Measured properties

By experiment, one obtains for CuInSe2 (film, chalcopyrite, direct, approximate value, film formed at 400 °C, absorbance) an optical gap of 1.0 eV.